Experiments find that SO3 (β) has a heat of fusion of 10.3 kJ/mol.

Experiments find that Re2O7 has a heat of fusion of 62.76 kJ/mol.

Experiment gives S a heat of fusion of 1.721 kJ/mol.

Experiments find that WO3 has a heat of fusion of 71.6 kJ/mol.

Experiments find that PbBi4Te7 has a heat of fusion of 292 kJ/mol.

Experiments find that Al has a heat of fusion of 10.519 kJ/mol.

Experiment gives CaF2 a heat of fusion of 29.3 kJ/mol.

Experiment gives LiCl (880 K) a heat of fusion of 19.73 kJ/mol.

Experiment gives Mg (P63/mmc, hcp) a heat of fusion of 8.48 kJ/mol.

Experiments find that Cr(NO3)3(H2O)9 has a heat of fusion of 77.8 kJ/mol.

Experiments find that MgCl2 (R-3m, chloromagnesite) has a heat of fusion of 43.1 kJ/mol.

Experiments find that Na2Si2O5 (orthorhombic) has a heat of fusion of 35.56 kJ/mol.

Experiments find that Pb has a heat of fusion of 4.686 kJ/mol.

Experiments find that NaBr (cubic) has a heat of fusion of 25.52 kJ/mol.

Experiment gives FeF2 (tetragonal) a heat of fusion of 51.9 kJ/mol.

Experiment gives TeBr4 a heat of fusion of 24.7 kJ/mol.

Experiments find that CaF2 has a heat of fusion of 29.3 kJ/mol.

Experiments find that MnS (cubic) has a heat of fusion of 26.4 kJ/mol.

Experiments find that Li2TiO3 has a heat of fusion of 110.04 kJ/mol.

Experiment gives K a heat of fusion of 2.334 kJ/mol.

Experiment gives ZnTe a heat of fusion of 56 kJ/mol.

Experiment gives Mn a heat of fusion of 12 kJ/mol.

Experiments find that InBr (orthorhombic) has a heat of fusion of 24.3 kJ/mol.

Experiments find that Nb has a heat of fusion of 31 kJ/mol.

Experiments find that CaF2 (Fm-3m, fluorite) has a heat of fusion of 29.71 kJ/mol.

Experiment gives TlBr a heat of fusion of 16 kJ/mol.

Experiment gives HgCl2 (orthorhombic) a heat of fusion of 19.2 kJ/mol.

Experiment gives La a heat of fusion of 6.1965 kJ/mol.

Experiment gives H2SO4 (monoclinic) a heat of fusion of 10.71 kJ/mol.

Experiments find that Xe (solid) has a heat of fusion of 2.297 kJ/mol.

Experiments find that CdI2 has a heat of fusion of 15.3 kJ/mol.

Experiment gives PbI2 (trigonal) a heat of fusion of 21.76 kJ/mol.